Al2O3 (R-3c, ceramic, α (corundum), about 99% pure, 773 K) was studied experimentally, and its thermal conductivity equals 12.1 W/(m K).
C (Fd-3m, diamond, type I) was studied experimentally, and its thermal conductivity equals 2000 W/(m K).
C (Fd-3m, diamond, 300 K) was studied experimentally, and its thermal conductivity equals 1350 W/(m K).
As measured, Cu (heat-exchanger construction material) is found to have a thermal conductivity of 390 W/(m K).
As measured, SiO2 (amorphous, vitreous silica, clear transparent, best literature values, 300 K) is found to have a thermal conductivity of 1.37 W/(m K).
As measured, B (373 K) is found to have a thermal conductivity of 22 W/(m K).
As measured, YAlO3 is found to have a thermal conductivity of 11 W/(m K).
As measured, AlN is found to have a thermal conductivity of 270 W/(m K).